Researchers measured GaP (F-43m, zincblende, light holes) and found that its hole mass is 0.2 m_e.
When GaSb (F-43m, zincblende, heavy holes, 295 K) is measured, the hole mass is 0.4 m_e.
Researchers measured Ge (density-of-states, 4 K) and found that its hole mass is 0.39 m_e.
When InSe (hexagonal, in the basal plane) is measured, the hole mass is 0.5 m_e.